compound & method & Vickers hardness [kgf/mm²] \\
\hline
Pd77.5Ni6Si16.5 (amorphous) & experiment & 460 \\
Ca0.82Ce0.24Nb0.90Ta0.62Ti0.50O6 (Pnma, vigezzite, 50 g load) & experiment & 396 \\
Pd0.745Mn0.255 (polycrystal, annealed, 298 K) & experiment & 116 \\
CrN (film, approximate value for hard coatings) & experiment & 1800 \\
Al (film, 2 g load, CVD foil deposited at 553 K) & experiment & 40 \\
Mo0.628W0.372 (186 K) & experiment & 347 \\
Mo0.975Pt0.025 (186 K) & experiment & 544 \\
Mo2C (hexagonal, 50 kg load) & experiment & 1500 \\
VB (load 0.05 kgf) & experiment & 2300 \\
Pd77.5Cu6Si16.5 (amorphous, melt-spun wire) & experiment & 390 \\
Al0.4FeCrNiCo (polycrystal, fcc, hot isostatically pressed) & experiment & 200 \\
CoCrFeMnNi (polycrystal, fcc, laser printed, annealed 600 C 3 h, water-quenched, 298 K) & experiment & 248 \\
Tl3AsS3 (R3m, ellisite, 50 g load, average) & experiment & 39 \\
BeAlSiO4(OH) (P21/c, euclase) & experiment & 1310 \\
FeS (hexagonal, inclusion in steel) & experiment & 240 \\
TaB (TaB type) & experiment & 3130 \\